Laboratory data

[experimental] SiO2 (amorphous, microwave radome material): static permittivity = 3.8
[experimental] CaMg(CO3)2 (dolomite, at about 100 MHz, along c): static permittivity = 6.8
[experimental] PbSe (Fm-3m, NaCl type, 77 K): static permittivity = 227
[experimental] Ca0.3Li0.35Sm0.35TiO3 (ceramic, at microwave frequencies): static permittivity = 114
[experimental] CaF2 (fluorite, at 640 kHz): static permittivity = 6.7
[experimental] CaGa6Al6O19 (hexagonal): static permittivity = 18
[experimental] ZnS (P63mc, wurtzite, unclamped, in the basal plane): static permittivity = 8.6
[experimental] GdScO3 (amorphous, film, approximate, common value for the scandates): static permittivity = 22
[experimental] Li2MnTiO4 (Fm-3m, disordered NaCl type): static permittivity = 15
[experimental] AlN (ceramic, at MHz frequencies, 298 K): static permittivity = 8.8
[experimental] GdAlO3 (orthorhombic, microwave frequencies): static permittivity = 20
[experimental] BaZr0.25Ti0.75O3 (film, perovskite, polycrystalline film on Pt/Ti/SiO2/Si, zero bias field, at 100 kHz): static permittivity = 507